Laboratory data

Task: give the experimental result for AuCl3 (298 K).
Answer: formation enthalpy -121 kJ/mol